Values from experiment

Researchers measured IrAs2 (arsenopyrite, 298 K) and found that its monoclinic angle β is 113 °.

Researchers measured Cs2S2O8 (monoclinic) and found that its monoclinic angle β is 95 °.

When Ba2.62Pb1.38Sb4S10 (monoclinic) is measured, the monoclinic angle β is 99 °.

Researchers measured Ca54Si16Al2MgO90 (M3) and found that its monoclinic angle β is 94 °.

When VO2 (monoclinic VO2(M), below the 68 C transition) is measured, the monoclinic angle β is 123 °.

Researchers measured Fe3Fe2Al(Si3AlO10)(OH)8 (chamosite) and found that its monoclinic angle β is 97 °.

Researchers measured Na3Mn5Si8O24 (ungarettiite) and found that its monoclinic angle β is 105 °.

When ZrO2 (monoclinic, acute-angle setting, 1229 K) is measured, the monoclinic angle β is 81 °.

Researchers measured Ca3SiO5 (M3, alite, monoclinic superstructure cell) and found that its monoclinic angle β is 94 °.

Researchers measured KErP4O12 (α) and found that its monoclinic angle β is 91 °.

When InVSe2O8 is measured, the monoclinic angle β is 98 °.

When Ag2Te (monoclinic) is measured, the monoclinic angle β is 123 °.